Q: What unit cell has been measured for Sr(Ga0.5Ta0.5)O3 (Pm-3m, cubic perovskite)?
A: a = 3.949 Å.

Q: What unit cell has been measured for SiO2 (high cristobalite, 1573 K)?
A: a = 7.147 Å.

Task: give the experimental result for Mn2Al3(AlSi5O18) (Mn-indialite, beryl type, hexagonal).
Answer: unit cell a = 9.925 Å, c = 9.297 Å

Q: What unit cell has been measured for V2O5 (orthorhombic, 293 K)?
A: a = 11.51 Å, b = 4.369 Å, c = 3.563 Å.